Reported measurements

- LiH3(SeO3)2: piezoelectric coefficient d35 (experimental) 53 pC/N